Values from experiment

Measurements on AlFeF5(H2O)2 (for Fe, 195 K) yield a quadrupole splitting of 2.91 mm/s.
Measurements on CaLaBa(Cu0.95Fe0.05)3O7 (P4/mmm, polycrystal, tetragonal, species B, Cu(2) quasi-octahedral plane site, aged 12 years, for Fe, 298 K) yield a quadrupole splitting of 0.53 mm/s.
Measurements on YBa4Cu2.95Fe0.05O8.5 (1-4-3, doublet B; vacuum-annealed at 700 C, oxygen content nominal, for Fe, 298 K) yield a quadrupole splitting of 0.561 mm/s.
By experiment, one obtains for Fe2O3 (powder, haematite, magnetically split sextet; minority phase in mixture, for Fe, 295 K) a quadrupole splitting of 0.22 mm/s.
By experiment, one obtains for K2Fe(CN)5NO (for Fe, 298 K) a quadrupole splitting of 1.85 mm/s.
By experiment, one obtains for Be3Al2Si6O18 (beryl (emerald), Fe3+ impurity at octahedral Al site, natural emerald, non-irradiated, for Fe, 298 K) a quadrupole splitting of 0.55 mm/s.
Measurements on Fe2.83O4 (Fe2+ B site, magnetically split, for Fe, 77 K) yield a quadrupole splitting of 1.5 mm/s.
By experiment, one obtains for YFe0.5Cr0.5O3 (powder, orthorhombic perovskite, paramagnetic doublet, 62% area, Cr-rich environments, for Fe, 300 K) a quadrupole splitting of 0.28 mm/s.
By experiment, one obtains for FeCO3 (siderite, natural mineral in paleosol, for Fe) a quadrupole splitting of 1.77 mm/s.
Measurements on KFe3(SO4)2(OH)6 (jarosite, for Fe) yield a quadrupole splitting of 1.1 mm/s.
Measurements on YBa2Cu3O6 (dilute Fe substituted on Cu1 site, main doublet, approximate, for Fe, 298 K) yield a quadrupole splitting of 2 mm/s.
Measurements on FeOOH (γ, for Fe, 298 K) yield a quadrupole splitting of 0.65 mm/s.
Measurements on K3FeF6 (for Fe, 298 K) yield a quadrupole splitting of 0.38 mm/s.
By experiment, one obtains for Na2MnFeF7 (two Fe sites unresolved, for Fe, 100 K) a quadrupole splitting of 0.537 mm/s.
Measurements on Fe(OH)2 (for Fe, 4.2 K) yield a quadrupole splitting of 3.06 mm/s.
By experiment, one obtains for Li1.10FeS2 (powder, Fe site 3, for Fe) a quadrupole splitting of 0.35 mm/s.
By experiment, one obtains for Fe0.95C0.05 (martensite, Fe nearest neighbour to octahedral C, for Fe) a quadrupole splitting of 0.22 mm/s.
Measurements on Fe2B (magnetically split sextet, approximate, for Fe, 300 K) yield a quadrupole splitting of 0.04 mm/s.
Measurements on FeNb0.4W0.6O4 (Fe2+ doublet, for Fe, 77 K) yield a quadrupole splitting of 2.42 mm/s.
Measurements on FeSi2 (α (tetragonal), average of fitted distribution, Fe-deficient phase, for Fe, 298 K) yield a quadrupole splitting of 0.53 mm/s.
Measurements on FeS2 (Pnnm, marcasite, mineral in coal, for Fe, 298 K) yield a quadrupole splitting of 0.51 mm/s.
Measurements on Ca0.5La0.5FeO2.618 (powder, perovskite, tetrahedral Fe3+, S=5/2, 44.2 T component, for Fe) yield a quadrupole splitting of 0.33 mm/s.
Measurements on Ti0.875Fe0.125O2 (P42/mnm, powder, rutile, Fe3+ doublet, mechanically alloyed TiO2 + Fe2O3, for Fe, 298 K) yield a quadrupole splitting of 0.72 mm/s.
Measurements on FeOOH (lepidocrocite, for Fe, 298 K) yield a quadrupole splitting of 0.59 mm/s.
Measurements on YbVO3 (for Yb, 30 K) yield a quadrupole splitting of 3.56 mm/s.
By experiment, one obtains for YFe0.04Co3.96B (6i site, for Fe, 295 K) a quadrupole splitting of 0.59 mm/s.
By experiment, one obtains for FePO4(H2O)2 (strengite, Fe3+, first sample, doublet of 32% area, for Fe) a quadrupole splitting of 0.33 mm/s.
Measurements on FeSi2 (Cmce, beta, first doublet, for Fe, 500 K) yield a quadrupole splitting of 0.4 mm/s.
Measurements on TeI4 (for Te, 78 K) yield a quadrupole splitting of 4 mm/s.
Measurements on Fe4(OH)8Cl (green rust one, GR1(Cl), Fe(III) site D3; interlayer water omitted from formula, for Fe, 78 K) yield a quadrupole splitting of 0.38 mm/s.
By experiment, one obtains for CuGaTe2 (for Te) a quadrupole splitting of 3.7 mm/s.
Measurements on FeNi (powder, ordered, approximate; minor component in annealed mechanically alloyed Fe60Ni40, for Fe, 298 K) yield a quadrupole splitting of 0.2 mm/s.